Laboratory data

| formula | formation enthalpy [kJ/mol], measured |
|---|---|
| CsN3 | -9.92 |
| GdPt (298 K) | -218.6 |
| Mg3Si2O5(OH)4 (antigorite, 298.15 K) | -4361 |
| In2O3 (298 K) | -930.9 |
| MgSiO3 (enstatite, 298 K) | -1546.8 |
| Zr(SO4)2 | -2410 |
| Tl2S (hexagonal, 298 K) | -95 |
| Ag7Tl3S5 (298 K) | -351.9 |
| MoCl2O2 (298 K) | -717 |
| PbO2 (P42/mnm, rutile, 298 K) | -277 |
| CaMg(CO3)2 (R-3, dolomite, 298 K) | -2326.3 |
| UO2SeO3 (α, 298.15 K) | -1522.1 |
| CeS2 (298 K) | -618.2 |
| LiBH4 | -194.2 |
| AgZn (ζ, 324 K) | -12.9 |
| Ca(H2PO4)2 (298 K) | -3121.3 |